Experimental results

compound, source, longitudinal speed of sound [km/s]
"Au (along [110], 293 K)", lab-measured, 3.33
ZrC (298 K), lab-measured, 8.24
Cu0.71Zn0.29 (70-30 brass), lab-measured, 4.37
"CaMg(CO3)2 (R-3, dolomite)", lab-measured, 7.05